Values from experiment

Q: What zone-centre TO phonon has been measured for ZnSe (F-43m, zincblende, 298 K)?
A: 207 cm⁻¹.